When LaF3 (tysonite) is measured, the density is 5.94 g/cm³.
When Ca1.5Mn0.5SiO3(OH)2 (Pbca, poldervaartite, measured specific gravity) is measured, the density is 2.91 g/cm³.
Researchers measured Ni and found that its density is 8.917 g/cm³.
When Yb is measured, the density is 6.972 g/cm³.
Researchers measured Sb2Te3 (R-3m, trigonal) and found that its density is 6.47 g/cm³.
Researchers measured Cu (electrolytic conductor grade) and found that its density is 8.93 g/cm³.
When Cd0.9Zn0.1Te (300 K) is measured, the density is 5.9 g/cm³.
Researchers measured In2Te3 (F-43m, α, ordered-vacancy zincblende type, probably mixture of two ordered phases) and found that its density is 5.79 g/cm³.